Values from experiment

formula & method & diffusion coefficient [cm²/s] \\
\hline
Fe (austenite, 3 at% C, for C, 1401 K) & experiment & 1.39e-06 \\
Co0.81Fe2.19O4 (self-diffusion, depends on oxygen pressure, for Fe, 1353 K) & experiment & 5.8e-10 \\